Experimental results

As measured, Fe73Al27 (Pm-3m, B2, for Co) is found to have an activation energy of diffusion of 283 kJ/mol.

InAs (for Mg, 900 to 1200 K) was studied experimentally, and its activation energy of diffusion equals 113 kJ/mol.

Pu0.966Ga0.034 (polycrystal, ε, 1.0 wt% Ga, for Pu, 847 to 917 K) was studied experimentally, and its activation energy of diffusion equals 56.1 kJ/mol.

As measured, Ni0.729Sb0.271 (polycrystal, β, for Ni, 873 to 1272 K) is found to have an activation energy of diffusion of 62 kJ/mol.

Mg (chemical diffusion, dilute solute, for Be, 773 to 873 K) was studied experimentally, and its activation energy of diffusion equals 157 kJ/mol.

As measured, MgO (for O) is found to have an activation energy of diffusion of 344 kJ/mol.

Ni (interdiffusion, 0 to 0.93 at% Mo, for Mo, 1423 to 1673 K) was studied experimentally, and its activation energy of diffusion equals 288 kJ/mol.

Fe0.96Sb0.04 (chemical diffusion, for Sb, 973 to 1223 K) was studied experimentally, and its activation energy of diffusion equals 220 kJ/mol.

Al0.420Ni0.580 (polycrystal, for In, 1273 to 1623 K) was studied experimentally, and its activation energy of diffusion equals 170 kJ/mol.

As measured, Ni0.53Sb0.47 (polycrystal, γ, for Ni, 860 to 1373 K) is found to have an activation energy of diffusion of 159 kJ/mol.

Al0.9787Zn0.0213 (polycrystal, for Zn, 673 to 837 K) was studied experimentally, and its activation energy of diffusion equals 119.4 kJ/mol.

As measured, UO2.10 (polycrystal, for O, 773 to 1073 K) is found to have an activation energy of diffusion of 89.9 kJ/mol.

As measured, CaF2 (for Kr, 1213 to 1593 K) is found to have an activation energy of diffusion of 327.8 kJ/mol.

As measured, Cr0.047Ni0.953 (polycrystal, for Ni, 1223 to 1473 K) is found to have an activation energy of diffusion of 279.5 kJ/mol.

As measured, Ge (for Be, 900 to 1200 K) is found to have an activation energy of diffusion of 242 kJ/mol.

Fe0.9Si0.1 (polycrystal, α, paramagnetic range, for Fe, 1005 to 1178 K) was studied experimentally, and its activation energy of diffusion equals 209.6 kJ/mol.

As measured, Pu0.5Zr0.5 (εβ, intrinsic diffusion in concentration gradient, for Pu, 973 to 1143 K) is found to have an activation energy of diffusion of 117.2 kJ/mol.

As measured, CdMg3 (ordered, for Cd, 393 to 428 K) is found to have an activation energy of diffusion of 68.2 kJ/mol.

As measured, Au (for Ag) is found to have an activation energy of diffusion of 168 kJ/mol.

V (bcc, divacancy term of two-exponential fit, for V) was studied experimentally, and its activation energy of diffusion equals 359 kJ/mol.

SiO2 (amorphous, fused silica, 18O tracer, enriched SiO2 glass couple, for O, 1473 to 1673 K) was studied experimentally, and its activation energy of diffusion equals 454 kJ/mol.

As measured, V (for U, 1373 to 1773 K) is found to have an activation energy of diffusion of 257 kJ/mol.

As measured, NaCl (for Na) is found to have an activation energy of diffusion of 217 kJ/mol.

As measured, Ge (for Ge) is found to have an activation energy of diffusion of 287 kJ/mol.